Values from experiment

According to lab measurements, Eu (polycrystal, bcc, 100 K) has a resistivity of 84 μΩ cm.